formula & method & monoclinic angle β [°] \\
\hline
Na0.7V6O15 (bannermanite) & experiment & 109 \\
Mg(UO2)2(PO4)2(H2O)10 (saleeite) & experiment & 135 \\
NaMnO2 (α, O3 monoclinic) & experiment & 113 \\
Sm2O3 (B-type) & experiment & 100 \\